Measured properties

Sr4Mn3O10 (orthorhombic) by measurement -> unit cell a = 5.477 Å, b = 12.466 Å, c = 12.528 Å